When MgO (ceramic, typical insulator ceramic) is measured, the linear thermal expansion coefficient is 13 10⁻⁶/K.
When Cs0.89Fe3.9Si3.08Al0.02O10(OH)2 (Cs-tetra-ferri-annite, along b, 296 to 708 K) is measured, the linear thermal expansion coefficient is -0.8 10⁻⁶/K.
When Pt (Fm-3m, fcc, 700 K) is measured, the linear thermal expansion coefficient is 9.9 10⁻⁶/K.
When Ti (α, along c, 273 to 873 K) is measured, the linear thermal expansion coefficient is 11 10⁻⁶/K.
When TiN (ceramic, 273 to 1273 K) is measured, the linear thermal expansion coefficient is 8.5 10⁻⁶/K.
Researchers measured Al2O3 (alumina) and found that its linear thermal expansion coefficient is 7.7 10⁻⁶/K.
Researchers measured MoSi2 (mean coefficient) and found that its linear thermal expansion coefficient is 8.5 10⁻⁶/K.
Researchers measured Ga (298 K) and found that its linear thermal expansion coefficient is 18 10⁻⁶/K.
Researchers measured Al2O3 (ceramic, 99% alumina, typical grade, 300 to 600 K) and found that its linear thermal expansion coefficient is 9 10⁻⁶/K.
Researchers measured Bi0.84Sb0.16 (well-annealed alloy, 10 wt% Sb, provisional, 400 K) and found that its linear thermal expansion coefficient is 12 10⁻⁶/K.
Researchers measured Ba (Im-3m, bcc) and found that its linear thermal expansion coefficient is 18 10⁻⁶/K.
When Ti (P63/mmc, hcp, commercially pure) is measured, the linear thermal expansion coefficient is 8.4 10⁻⁶/K.
Researchers measured Si3N4 (hexagonal) and found that its linear thermal expansion coefficient is 2.4 10⁻⁶/K.
Researchers measured Al6Si2O13 (ceramic, mullite, along b, 1073 to 1573 K) and found that its linear thermal expansion coefficient is 7.1 10⁻⁶/K.
Researchers measured Ag2SO4(NH3)4 (P-421c, along c, 273 K) and found that its linear thermal expansion coefficient is 24 10⁻⁶/K.
Researchers measured Pt0.9Ir0.1 and found that its linear thermal expansion coefficient is 8.8 10⁻⁶/K.